Table 2. Band gap of some solids
Material	E_g (eV)
CsNdNb₂O₇	3.64
Co₂Nb	0
NiNb₃S₆	0
ZrNb₆	0
OsNb₃	0
Pb₂Nb₂Se₄O₁₅	3.15